Experimental results

composition & method & unit cell \\
\hline
Cs2Mo6Se6 (P63/m) & experiment & a = 9.533 Å \\
GeO2 (high germania, α-quartz type) & experiment & a = 4.987 Å, c = 5.652 Å \\
TbNi2B2C (I4/mmm, 298 K) & experiment & c = 10.435 Å \\
Np (β (Ad), form stable at 278-540 C) & experiment & a = 4.9 Å, c = 3.39 Å \\
CdS (cubic cell implied) & experiment & a = 5.802 Å \\
AgNbO3 (orthorhombic perovskite, pseudo-monoclinic perovskite subcell, a = b, not the orthorhombic cell, 293 K) & experiment & a = 3.944 Å \\
Si3N4 (P63, polycrystal, β) & experiment & a = 7.608 Å, c = 2.911 Å \\
N2 (P63/mmc, hcp (A3)) & experiment & a = 4.039 Å, c = 6.67 Å \\